Measured properties

## SiO2 (at 589 nm, α-cristobalite)
Measured results
birefringence: 0.003

## Be3Al2Si6O18 (beryl, Cr-doped hydrothermal synthetic emerald (Regency))
Measured results
birefringence: 0.005

## Be3Al2Si6O18 (beryl)
Measured results
birefringence: 0.01

## BaTiS3 (largest value reported)
Measured results
birefringence: 0.76

## Tl2Co(SO4)2(H2O)6 (at 589 nm, monoclinic Tutton's salt)
Measured results
birefringence: 0.023

## Na4(AlSi3O8)3Cl (at 589 nm, marialite)
Measured results
birefringence: 0.002

## Na5Al3F14 (at 589 nm, chiolite)
Measured results
birefringence: 0.007

## BeMg3Al8O16 (at 589 nm, taaffeite)
Measured results
birefringence: 0.006

## Ca2(Mg4.6Al1.4)(Si2.5Al5.5)O20(OH)4 (xanthophyllite, n_gamma minus n_alpha)
Measured results
birefringence: 0.012

## Cu3(CO3)2(OH)2 (P21/c, at 589 nm, azurite)
Measured results
birefringence: 0.11

## NaAlSi2O6(H2O) (at 589 nm, analcite)
Measured results
birefringence: 0.002

## Al2SiO5 (at 589 nm, sillimanite)
Measured results
birefringence: 0.017

## TiO2 (rutile)
Measured results
birefringence: 0.29

## H2O (at 486 nm, ice, 270 K)
Measured results
birefringence: 0.0014

## Tl2Zn(SO4)2(H2O)6 (at 589 nm, monoclinic Tutton's salt)
Measured results
birefringence: 0.024